NpN is a metal, with no bandgap.

The bandgap of MoC is 0 eV, as it is metallic.